Values from experiment

[experimental] Lu2O3 (ceramic): Young's modulus = 178 GPa
[experimental] Co (α, hcp): Young's modulus = 210 GPa
[experimental] NaCl: Young's modulus = 39.98 GPa
[experimental] Cr0.34Al0.66N (film, Poisson ratio taken as 0.25): Young's modulus = 283 GPa
[experimental] Zn: Young's modulus = 99.3 GPa
[experimental] Co (α, 298 K): Young's modulus = 210 GPa
[experimental] Zn (commercially pure): Young's modulus = 110 GPa
[experimental] SiC (ceramic, 98% dense, mechanically alloyed, spark plasma sintered, 298 K): Young's modulus = 380 GPa
[experimental] SiO2 (amorphous, 298 K): Young's modulus = 69 GPa
[experimental] BaTiO3 (ceramic, piezoelectric ceramic of density 5.5 g/cm3): Young's modulus = 110 GPa
[experimental] Pd77.5Cu6Si17 (amorphous): Young's modulus = 90.7 GPa
[experimental] NaAlSiO4 (nepheline, natural mineral, Southeast Tuva): Young's modulus = 70.1 GPa